Experimental results

compound, source, Néel temperature [K]
"CePtSi2 (Cmcm, polycrystal, CeNiGe2 type)", lab-measured, 1.9
YBaFe2O5 (approximate), lab-measured, 430
"CeAl2 (Fd-3m, cubic Laves phase, incommensurate sine-wave modulated order)", lab-measured, 3.8
"Fe2O3 (R-3c, α, upper limit of canted weakly ferromagnetic phase; spins reorient at 250 K)", lab-measured, 950
"NdFeAsO (Cmme, orthorhombic, Fe sublattice, spin-density wave)", lab-measured, 137
"CoF3 (rhombohedral, G-type)", lab-measured, 460
TbRu2Ge2, lab-measured, 32
"FeF2 (P42/mnm, rutile)", lab-measured, 78.3